Laboratory data

Experiments find that Pb0.99Mo0.01Zr0.52Ti0.47O3 (ceramic, sintered in air) has a ferroelectric Curie temperature of 397 °C.
Experiments find that Bi0.51Na0.49Sc0.02Ti0.98O3 (ceramic) has a ferroelectric Curie temperature of 358 °C.
Experiment gives PbTiO3 (tetragonal to cubic transition) a ferroelectric Curie temperature of 490 °C.
Experiments find that BaTiO3 (bulk and epitaxial thin film) has a ferroelectric Curie temperature of 120 °C.